Reported measurements

CoO (Fm-3m, rock salt, 303 K) | experimental | Grüneisen parameter 2.175
V | experimental | Grüneisen parameter 1.29
K (from measured expansion, compressibility, heat capacity, 298 K) | experimental | Grüneisen parameter 1.34
Sr (approximate, 298 K) | experimental | Grüneisen parameter 1.1
Cs (bcc) | experimental | Grüneisen parameter 1.4
Mg1.8Fe0.2SiO4 (Pnma, olivine, 600 K) | experimental | Grüneisen parameter 1.16
CsBr (Pm-3m, CsCl structure, low-temperature limit (T to 0 K)) | experimental | Grüneisen parameter 1.9
Xe (Fm-3m, fcc, 8 K) | experimental | Grüneisen parameter 2.8